BeBr2(NH3)4 (298.15 K) was studied experimentally, and its formation enthalpy equals -983.66 kJ/mol.
As measured, SnBr2 (298 K) is found to have a formation enthalpy of -266.1 kJ/mol.